[measured] PbSO4 (anglesite): density = 6.3 g/cm³
[measured] TiO2 (film, ion beam-sputtered film): density = 3.9 g/cm³
[measured] FeCO3 (R-3c, siderite, specific gravity): density = 4 g/cm³
[measured] Co(NH3)6Cl2: density = 1.5 g/cm³